LiGaSe2
Energy gap: 3.57 eV

Li2ZrTeO6
Energy gap: 4.06 eV